Reported measurements

Researchers measured CrO2 (low-temperature saturation value) and found that its saturation moment per atom is 0.69 μB.

When Ni0.952Ti0.048 (extrapolated to 0 K) is measured, the saturation moment per atom is 0.43 μB.

Researchers measured CeCo12B6 (R-3m, SrNi12B6 type, 77 K) and found that its saturation moment per atom is 0.237 μB.

Researchers measured Pr0.47Dy0.53Co2 (4.2 K) and found that its saturation moment per atom is 0.577 μB.

When Ni (Fm-3m, fcc, from saturation magnetisation at 0 K, 0 K) is measured, the saturation moment per atom is 0.6 μB.

When YbFeO3 (orthoferrite, weak ferromagnetic moment of canted antiferromagnet) is measured, the saturation moment per atom is 0.009 μB.

When Fe3O4 (cubic) is measured, the saturation moment per atom is 0.571 μB.

When Sm2Fe17H2 (R-3m, polycrystal, Th2Zn17 type, at 20 C, not low temperature, 293 K) is measured, the saturation moment per atom is 1.492 μB.

When Ni2MnSb (L21, spontaneous magnetisation at 4.2 or 5 K) is measured, the saturation moment per atom is 0.88 μB.

When SrFe12O19 (M-type, magnetoplumbite, 0 K) is measured, the saturation moment per atom is 0.616 μB.

When Co (saturation moment at absolute zero, 0 K) is measured, the saturation moment per atom is 1.71 μB.

When Gd (saturation magnetization) is measured, the saturation moment per atom is 7.55 μB.

When HoRh2 (Fd-3m, cubic Laves) is measured, the saturation moment per atom is 2.58 μB.

Researchers measured Co2TiGe (low temperature compared to Tc) and found that its saturation moment per atom is 0.5 μB.

When CoTiSn (F-43m, C1_b half-Heusler) is measured, the saturation moment per atom is 0.119 μB.

Researchers measured CuCr2O4 (tetragonal spinel (c/a < 1), approximate) and found that its saturation moment per atom is 0.071 μB.

Researchers measured YCo12B6 (polycrystal, SrNi12B6 type, average moment per Co) and found that its saturation moment per atom is 0.278 μB.

Researchers measured PrCo4BH and found that its saturation moment per atom is 0.524 μB.

When MnSb (P63/mmc, NiAs type) is measured, the saturation moment per atom is 1.76 μB.

When GdCo11Ti (I4/mmm, ThMn12 type, 293 K) is measured, the saturation moment per atom is 0.715 μB.

When Ag2NiFeF7 (spontaneous moment, extrapolated to 0 K) is measured, the saturation moment per atom is 0.191 μB.

Researchers measured Ba2Zn2Fe12O22 (Y-type hexaferrite) and found that its saturation moment per atom is 0.484 μB.

Researchers measured Ni (Im-3m, film, bcc, epitaxial on GaAs(001), for GaAs(001), 5 K) and found that its saturation moment per atom is 0.52 μB.

Researchers measured Gd(Fe0.50Al0.50)12 (I4/mmm, ThMn12 type, 300 K) and found that its saturation moment per atom is 0.162 μB.